Laboratory data

formula & method & Schottky barrier for holes [eV] \\
\hline
SiC (P63mc, (0001) face, 4H, p-type, with Au) & experiment & 1.57 \\
SiC (P63mc, (0001) face, 4H, p-type, annealed 500 C 30 min, with TiW) & experiment & 1.66 \\
Si (p-type, silicide photodiode detector, with Pd2Si) & experiment & 0.34 \\
Si ((111) face, p-type, epitaxial type A NiSi2, with NiSi2) & experiment & 0.47 \\
Si (p-type, approximate value, with PtSi) & experiment & 0.2 \\
GaAs ((100) face, 5e+16 carriers per cm³, p-type, thick Ga film, with Ga) & experiment & 0.44 \\
InP (interface Fermi level relative to valence-band maximum, with Au) & experiment & 0.77 \\
Si (p-type, typical value, with Al) & experiment & 0.4 \\
AlAs (Fermi level above valence maximum at interface, from Schottky barrier data, with Au) & experiment & 0.96 \\
InP ((-1-1-1) face, p-type, chemically etched surface, with Au, 300 K) & experiment & 0.77 \\
GaAs ((100) face, p-type, with Pb) & experiment & 0.52 \\
Si ((111) face, H-terminated p-Si, with Hg) & experiment & 0.82 \\
Si (p-type Si, thermally evaporated contact, with ErSi2) & experiment & 0.7 \\
GaAs (p-type, with Au, 300 K) & experiment & 0.48 \\
Si (p-type, chemically treated surface, with Au) & experiment & 0.25 \\
SiC (P63mc, 4H, p-type, after 500 C anneal, with Ti0.58W0.42) & experiment & 1.66 \\